| formula | density [g/cm³], experimental |
|---|---|
| AgSbS2 (C2/c, miargyrite, X-ray density from unit cell) | 5.29 |
| Zn3N2 (powder) | 6.2 |
| CaAl2Si4O12(H2O)2 (wairakite) | 2.27 |
| Si (Fd-3m, diamond, from unit cell) | 2.329 |
| Cr2S3 (powder, trigonal) | 3.6 |
| (NH4)3H(SO4)2 (letovicite, triclinic, calculated from X-ray cell) | 1.82 |
| Pb(UO2)4(PO4)2(OH)4(H2O)7 (Cmcm, renardite, calculated from X-ray cell) | 4.34 |
| SbI3 (printed as specific gravity) | 4.85 |
| B (crystalline form) | 2.34 |
| Ag3.19Ba6Sn4.20S16 (cubic) | 4.51 |
| Pr (298 K) | 6.71 |
| SiO1.9 (amorphous, film, plasma CVD at 200 C, contains H) | 2.3 |
| SrO2 (tetragonal, 298 K) | 4.78 |
| Al (polycrystal, sheet, specific gravity) | 2.67 |
| Mg2As2O7 (C2/m, thortveitite type, directly measured density) | 3.982 |
| HgAl2S4 (I-4) | 4 |
| SnNi5.81Te2 (tetragonal, calculated from X-ray cell, 153 K) | 8.68 |
| Cu(UO2)2(AsO4)2(H2O)8 (P42/n, metazeunerite, X-ray density from cell) | 3.79 |
| K2Ag2SnS4 (orthorhombic, calculated from X-ray cell) | 3.954 |
| Zr2Be17 (given as specific gravity) | 3.08 |
| Na3AlF6 (cryolite, specific gravity of mineral) | 2.95 |
| BaTiO3 (given as specific gravity) | 5.9 |
| B4Si | 2.46 |
| CdLa2S4 (I-43d, Th3P4 type, experimental density) | 5.12 |